Experimental results

[experimental] Pr2PbSe4 (cubic): density = 7.3531 g/cm³
[experimental] NaCaB5O9(H2O)5 (P21/c, probertite): density = 2.131 g/cm³
[experimental] CaSO4 (anhydrite, specific gravity, approximate): density = 2.96 g/cm³
[experimental] Ni3(AsO4)2(H2O)8 (annabergite, synthetic crystals): density = 3.3 g/cm³
[experimental] Mn7C3: density = 7.35 g/cm³
[experimental] Er (293 K): density = 9.064 g/cm³
[experimental] KFe(SO4)2(H2O) (P21/m, krausite, measured specific gravity): density = 2.84 g/cm³
[experimental] Sb2S3 (amorphous): density = 4.12 g/cm³